Laboratory data

[experimental] Tb (along easy axis): saturation moment per atom = 9.34 μB
[experimental] Fe0.496Ni0.504: saturation moment per atom = 1.663 μB